Laboratory data

When BeO (ceramic, at 9.3 GHz, 373 K) is measured, the static permittivity is 6.77.
When Li3(Mg0.92Zn0.08)2NbO6 (ceramic, at microwave frequency) is measured, the static permittivity is 17.2.
When BaTiO3 (largest value, 300 K) is measured, the static permittivity is 4100.
When KH2AsO4 (constant stress, along c) is measured, the static permittivity is 21.
When Pb3MgNb2O9 (298 K) is measured, the static permittivity is 9140.
When Ca5(PO4)3F (fluorapatite, at 1 kHz, melt-grown, 5 wt% CaF2 deficient, along c) is measured, the static permittivity is 10.4.
Researchers measured H2O (ice, 213 K) and found that its static permittivity is 119.5.
When BiTaO4 (ceramic, at microwave frequency) is measured, the static permittivity is 43.5.